Laboratory data

According to lab measurements, YBa2Cu3O7 (oxygen content 7-δ, along b, 298 to 1200 K) has a linear thermal expansion coefficient of 7 10⁻⁶/K.

According to lab measurements, LiMgPO4 (ceramic, sintered tape) has a linear thermal expansion coefficient of 10 10⁻⁶/K.

In the laboratory, Si (273 to 573 K) shows a linear thermal expansion coefficient of 3.1 10⁻⁶/K.

According to lab measurements, Pu2C3 has a linear thermal expansion coefficient of 15 10⁻⁶/K.

According to lab measurements, Sn has a linear thermal expansion coefficient of 21 10⁻⁶/K.

According to lab measurements, Co (fcc, least-squares fit to measured lattice constants, 297 to 1273 K) has a linear thermal expansion coefficient of 14 10⁻⁶/K.

According to lab measurements, Cs8Sn44 (powder, clathrate type I, 120 to 300 K) has a linear thermal expansion coefficient of 11 10⁻⁶/K.

In the laboratory, LiAlSiO4 (in the basal plane, 1073 K) shows a linear thermal expansion coefficient of 8.2 10⁻⁶/K.

According to lab measurements, MgMn2O4 (spinel, listed for 800 °C) has a linear thermal expansion coefficient of 8.7 10⁻⁶/K.

According to lab measurements, SiO2 (amorphous, fused quartz fibre, 99.999% SiO2) has a linear thermal expansion coefficient of 0.54 10⁻⁶/K.

In the laboratory, Zn (along c, 273 to 373 K) shows a linear thermal expansion coefficient of 63 10⁻⁶/K.

In the laboratory, Cr (Im-3m, bcc, approximate, 298 K) shows a linear thermal expansion coefficient of 6.5 10⁻⁶/K.

According to lab measurements, PbTiO3 (298 K) has a linear thermal expansion coefficient of -3.5 10⁻⁶/K.

According to lab measurements, GaAs (smoothed curve through literature data, 100 K) has a linear thermal expansion coefficient of 2.1 10⁻⁶/K.

In the laboratory, Be17Ta2 (provisional recommended values, ±10%, 1700 K) shows a linear thermal expansion coefficient of 18 10⁻⁶/K.

According to lab measurements, ZrB2 (hexagonal) has a linear thermal expansion coefficient of 6.2 10⁻⁶/K.